Measurements on Bi (trigonal, 295 K) yield an elastic constant C44 of 11.23 GPa.

Measurements on Mg0.8Fe0.2SiO3 (orthorhombic pyroxene, 298 K) yield an elastic constant C44 of 81.8 GPa.

By experiment, one obtains for ZnO (P63mc, wurtzite) an elastic constant C44 of 42.5 GPa.

By experiment, one obtains for Cu (cubic, adiabatic, 298 K) an elastic constant C44 of 75 GPa.

Measurements on RbBr (Fm-3m, rocksalt, low-temperature limit) yield an elastic constant C44 of 4.1 GPa.

By experiment, one obtains for Nb3Sn (Pm-3n, A15) an elastic constant C44 of 40.8 GPa.

Measurements on Cr2O3 (eskolaite, 298 K) yield an elastic constant C44 of 159 GPa.

Measurements on RbCl (Fm-3m, rocksalt) yield an elastic constant C44 of 4.6 GPa.

Measurements on SrMoO4 yield an elastic constant C44 of 34.99 GPa.

By experiment, one obtains for NH4Br (solid, 320 K) an elastic constant C44 of 6.94 GPa.

By experiment, one obtains for Gd3Sc2Ga3O12 an elastic constant C44 of 80.4 GPa.

By experiment, one obtains for Al (fcc, 298 K) an elastic constant C44 of 28.4 GPa.

Measurements on Ag0.96Au0.04 (294 K) yield an elastic constant C44 of 47.28 GPa.

By experiment, one obtains for W (bcc) an elastic constant C44 of 163 GPa.

By experiment, one obtains for Cr (Im-3m, bcc, adiabatic, 298 K) an elastic constant C44 of 100.8 GPa.

Measurements on Mg (P63/mmc, hcp, 298 K) yield an elastic constant C44 of 16 GPa.